Measurements on Bi2S3 (Pnma, polycrystal, orthorhombic, undoped, spark plasma sintered, fine-grained, 298 K) yield a thermal conductivity of 0.61 W/(m K). By experiment, one obtains for Al2O3 (ceramic, purity 99.7-99.9%, density 3.89-3.96 g/cm3, 298 K) a thermal conductivity of 30.4 W/(m K). By experiment, one obtains for Al2O3 (1273 K) a thermal conductivity of 6.28 W/(m K). By experiment, one obtains for Pd (373 K) a thermal conductivity of 76.1 W/(m K). By experiment, one obtains for Pb (Fm-3m, fcc, 99.94% Pb, copper-bearing, 373 K) a thermal conductivity of 33.83 W/(m K). By experiment, one obtains for Al (473 K) a thermal conductivity of 230 W/(m K). Measurements on CdTe (F-43m, 250 K) yield a thermal conductivity of 8.2 W/(m K). Measurements on CaO (ceramic, 1273 K) yield a thermal conductivity of 7.8 W/(m K). Measurements on Al2O3 (ceramic, density 3.5 g/cm3, not fully dense, 373 K) yield a thermal conductivity of 17 W/(m K). Measurements on InAs (F-43m, 300 K) yield a thermal conductivity of 27.3 W/(m K). By experiment, one obtains for ZrN (Fm-3m, NaCl type, 473 K) a thermal conductivity of 16.7 W/(m K). By experiment, one obtains for LaAlO3 (ceramic, 1073 K) a thermal conductivity of 1.9 W/(m K). Measurements on ZrB2 (ceramic, hot pressed, 0.2 wt% C sintering aid, grain size 25 um, corrected to full density, 298 K) yield a thermal conductivity of 99 W/(m K). By experiment, one obtains for C (Fd-3m, film, diamond, polycrystalline, microwave plasma CVD, 100 um thick) a thermal conductivity of 1370 W/(m K). By experiment, one obtains for BeO (ceramic, substrate of density 2.9 g/cm3) a thermal conductivity of 240 W/(m K). Measurements on Fe (77 K) yield a thermal conductivity of 218 W/(m K). By experiment, one obtains for UO2 (ceramic, sintered, 3-10% porosity, 373 K) a thermal conductivity of 8.37 W/(m K). By experiment, one obtains for Tl2SnTe5 (tetragonal, lattice part) a thermal conductivity of 0.5 W/(m K). Measurements on Cu (73 K) yield a thermal conductivity of 550 W/(m K). By experiment, one obtains for Nd2S3 (α, 373 K) a thermal conductivity of 2.9 W/(m K). By experiment, one obtains for Ta (total, at twice the Debye temperature) a thermal conductivity of 52 W/(m K). By experiment, one obtains for GaN (P63mc, wurtzite, low defect density, natural isotopes, in the basal plane) a thermal conductivity of 215 W/(m K). By experiment, one obtains for Mo (Im-3m, bcc, 2477 K) a thermal conductivity of 86.2 W/(m K). By experiment, one obtains for Si3N4 (ceramic, HIPed, with Mg, Fe, Al, W additives or impurities) a thermal conductivity of 33 W/(m K). By experiment, one obtains for Ge (298 K) a thermal conductivity of 60.5 W/(m K). Measurements on Cr (film, coating layer, from multilayer model fit) yield a thermal conductivity of 93.9 W/(m K). Measurements on CdS (greenockite, in the basal plane) yield a thermal conductivity of 14 W/(m K). Measurements on Ti4AlN2.9 (lattice part, 300 K) yield a thermal conductivity of 9 W/(m K). Measurements on SnO2 (P42/mnm, rutile, 298 K) yield a thermal conductivity of 51.4 W/(m K). Measurements on Ti (298 K) yield a thermal conductivity of 21.95 W/(m K). Measurements on Al2O3 (R-3c, corundum, along c, 298 K) yield a thermal conductivity of 38.9 W/(m K). By experiment, one obtains for Y2SiO5 (undoped) a thermal conductivity of 5 W/(m K).